Experimental results

Experiment gives Yb3Pd2Sn2 (powder) a unit cell of a = 5.83 Å, b = 16.84 Å, c = 13.87 Å.
Experiments find that MgCO3(H2O)3 (nesquehonite) has a unit cell of a = 12.11 Å, b = 5.37 Å, c = 7.7 Å.
Experiments find that La0.6Ca0.4MnO3 (perovskite, pseudocubic cell) has a unit cell of a = 3.84 Å.
Experiment gives Y2BaCuO5 (orthorhombic, fresh sample) a unit cell of a = 12.18 Å, b = 5.66 Å, c = 7.13 Å.
Experiment gives Cu0.52Al0.48 (η2, orthorhombic) a unit cell of a = 6.89 Å, b = 4.09 Å, c = 9.89 Å.
Experiments find that KH2PO4 has a unit cell of c = 6.96 Å.
Experiments find that Zn(PO3)2 (monoclinic) has a unit cell of a = 9.73 Å, b = 8.89 Å, c = 4.96 Å.
Experiments find that CuMn2O4 (fcc) has a unit cell of a = 8.33 Å.
Experiment gives Rb6C60 (Im-3, bcc) a unit cell of a = 11.54 Å.
Experiments find that NiNb2O6 (niobite (columbite) type) has a unit cell of a = 14.01 Å, b = 5.66 Å, c = 5.01 Å.
Experiment gives Ta5Si3 (P63/mcm, hexagonal) a unit cell of a = 7.47 Å, c = 5.22 Å.
Experiments find that La0.67Ba0.22Sr0.11MnO3 (powder, orthorhombic perovskite, 298 K) has a unit cell of a = 5.49 Å, b = 7.8 Å, c = 5.53 Å.
Experiments find that BaHCr2PO10(H2O) (triclinic) has a unit cell of a = 9.33 Å, b = 7.78 Å, c = 7.53 Å.
Experiments find that Rb (cI2) has a unit cell of a = 5.7 Å.
Experiments find that CaSiO3 (wollastonite-7A) has a unit cell of a = 54.3 Å, b = 7.3 Å, c = 7.08 Å.
Experiments find that HfO2 (monoclinic, baddeleyite type) has a unit cell of a = 5.12 Å, b = 5.17 Å, c = 5.29 Å.